Measured properties

Researchers measured NaBr and found that its heat of fusion is 26 kJ/mol.
Researchers measured Te and found that its heat of fusion is 18 kJ/mol.
When LiCl is measured, the heat of fusion is 20 kJ/mol.
When AlCl3 is measured, the heat of fusion is 36 kJ/mol.
When P (yellow) is measured, the heat of fusion is 0.65 kJ/mol.
When Sb2O3 is measured, the heat of fusion is 54 kJ/mol.
Researchers measured P2O5 and found that its heat of fusion is 22 kJ/mol.
When I2 is measured, the heat of fusion is 15 kJ/mol.
When NaNO3 is measured, the heat of fusion is 15 kJ/mol.
When NaNO2 is measured, the heat of fusion is 15 kJ/mol.
Researchers measured SnI4 (cubic) and found that its heat of fusion is 19 kJ/mol.
When Mo (bcc) is measured, the heat of fusion is 39 kJ/mol.
Researchers measured MgSiO3 (enstatite) and found that its heat of fusion is 73 kJ/mol.
When WO3 is measured, the heat of fusion is 73 kJ/mol.
Researchers measured Nd (cI) and found that its heat of fusion is 7.1 kJ/mol.
When Na2B4O7 is measured, the heat of fusion is 81 kJ/mol.